Experimental results

compound	optical gap (measured) [eV]
MnSe (Fm-3m, NaCl type, reflection, 298 K)	2.0
ZnO (film, deposited at 200 C, annealed at 300 C, spectroscopic ellipsometry)	3.2
SbSeBr (light polarised E perpendicular to c, in the basal plane)	1.9
Ga2Se3 (optical, 300 K)	1.9
TiO2 (amorphous, film)	3.6
LiNbO3 (compared with direct gap of films)	4.1
InBi0.04Sb0.96 (film, on GaAs, low-energy absorption tail, optical absorption fit, 298 K)	0.1
Bi2MoO6 (powder, orthorhombic, Tauc plot, exponent 0.5, transition taken as direct, nanosheet powder, UV-vis diffuse reflectance)	2.7
B (R-3m, beta-rhombohedral, optical absorption edge)	1.6
ZnO (film, direct; DC-sputtered on PPC plastic, Tauc plot, 298 K)	3.3
Si (amorphous, film, hydrogenated a-Si:H, helium-diluted silane PECVD at 210 C, 0.5 torr, Tauc plot)	1.7
SiC (F-43m, 3C, excitonic gap, free exciton energy, 0 K)	2.4